By experiment, one obtains for KH2PO4 (at 1060 nm, d14) a second-harmonic coefficient of 0.5 pm/V.
Measurements on LiB3O5 (d32) yield a second-harmonic coefficient of 0.67 pm/V.
By experiment, one obtains for LiB3O5 (at 1064.2 nm, d32, magnitude; sign opposite to d31) a second-harmonic coefficient of 0.85 pm/V.
Measurements on BaTiO3 (d33) yield a second-harmonic coefficient of -5.4 pm/V.
Measurements on NH4H2PO4 (d36) yield a second-harmonic coefficient of 0.41 pm/V.
Measurements on HIO3 (at 1064 nm, α, d14 (123)) yield a second-harmonic coefficient of 8.3 pm/V.
Measurements on NaNO2 (at 1152.3 nm, d31, relative to KDP d36) yield a second-harmonic coefficient of 0.068 pm/V.
By experiment, one obtains for CsB3O5 (d36) a second-harmonic coefficient of 1.1 pm/V.
Measurements on GaP (cubic, d14, for mid-infrared use) yield a second-harmonic coefficient of 37 pm/V.
Measurements on KB5O8(H2O)4 (at 532.1 nm, d32) yield a second-harmonic coefficient of 0.003 pm/V.
By experiment, one obtains for CuI (F-43m, at 1064 nm, zincblende, d14) a second-harmonic coefficient of -5 pm/V.
Measurements on KNbO3 (at 1064 nm, d24, sign uncertain) yield a second-harmonic coefficient of 12 pm/V.
By experiment, one obtains for PbTiO3 (at 1064.2 nm, tetragonal, d15) a second-harmonic coefficient of 33 pm/V.
Measurements on LiNbO3 (at 1152.3 nm, d31 = d15) yield a second-harmonic coefficient of 5.2 pm/V.
Measurements on KH2PO4 (d25) yield a second-harmonic coefficient of 0.5 pm/V.
By experiment, one obtains for KH2PO4 (d36) a second-harmonic coefficient of 0.45 pm/V.
Measurements on K2Ce(NO3)5(H2O)2 (at 1064.2 nm, d32, magnitude; sign opposite to d31) yield a second-harmonic coefficient of 1.1 pm/V.
By experiment, one obtains for KTiOAsO4 (at 1064 nm, d24) a second-harmonic coefficient of 3.2 pm/V.
Measurements on KTiOAsO4 (d33, for mid-infrared use) yield a second-harmonic coefficient of 16 pm/V.
By experiment, one obtains for NH4H2PO4 (at 632.8 nm, d36) a second-harmonic coefficient of 0.57 pm/V.
By experiment, one obtains for BaB2O4 (at 1064 nm, β, d15, absolute value) a second-harmonic coefficient of 0.03 pm/V.
Measurements on AgGaS2 yield a second-harmonic coefficient of 19 pm/V.
Measurements on RbTiOAsO4 (at 1064 nm, d31, measured relative to KDP d36) yield a second-harmonic coefficient of 1.4 pm/V.
Measurements on LiGaO2 (at 1064 nm, d33, relative to quartz d11) yield a second-harmonic coefficient of -0.59 pm/V.
By experiment, one obtains for ZnGeP2 a second-harmonic coefficient of 69 pm/V.
By experiment, one obtains for K3MoOS3Cl (at 1320 nm, orthorhombic, d31, magnitude; sign opposite to d33) a second-harmonic coefficient of 0.96 pm/V.
By experiment, one obtains for KNbO3 (at 1060 nm, d15) a second-harmonic coefficient of -12 pm/V.
Measurements on KNbO3 (at 1064 nm, d33, axes XYZ = b,a,c) yield a second-harmonic coefficient of -21 pm/V.
By experiment, one obtains for TlIO3 (at 1064 nm, d31, relative to LiIO3 d33) a second-harmonic coefficient of 3.4 pm/V.
By experiment, one obtains for RbH2PO4 (at 694.3 nm, d36) a second-harmonic coefficient of 0.36 pm/V.
Measurements on KH2PO4 (d36) yield a second-harmonic coefficient of 0.38 pm/V.
Measurements on BaB2O4 (d22) yield a second-harmonic coefficient of 2.2 pm/V.